{"formula": "FeSiO3 (enstatite structure, 298 K)", "source": "measured", "density [kg/m³]": 4014}
{"formula": "Zr", "source": "measured", "density [kg/m³]": 6503}
{"formula": "Fe (whisker)", "source": "measured", "density [kg/m³]": 7839}
{"formula": "Cr (600 K)", "source": "measured", "density [kg/m³]": 7080}
{"formula": "Si3N4 (P63/m, β)", "source": "measured", "density [kg/m³]": 3170}
{"formula": "W0.985Re0.015 (W-1.5 wt% Re, 293.15 K)", "source": "measured", "density [kg/m³]": 19400}
{"formula": "Be (75 um fibre)", "source": "measured", "density [kg/m³]": 1840}
{"formula": "Mn (600 K)", "source": "measured", "density [kg/m³]": 7250}
{"formula": "NaHSO4(H2O) (298 K)", "source": "measured", "density [kg/m³]": 2100}
{"formula": "Si", "source": "measured", "density [kg/m³]": 2337}
{"formula": "Ir (fcc)", "source": "measured", "density [kg/m³]": 22550}
{"formula": "Ag2S", "source": "measured", "density [kg/m³]": 7310}
{"formula": "U (β, tetragonal, stable 668-774 C)", "source": "measured", "density [kg/m³]": 18110}
{"formula": "NiMnSb (F-43m, C1_b half-Heusler)", "source": "measured", "density [kg/m³]": 7530}
{"formula": "Nb2C (P63/mmc, Fe2N type)", "source": "measured", "density [kg/m³]": 7800}
{"formula": "Al (polycrystal, commercial sheet)", "source": "measured", "density [kg/m³]": 2710}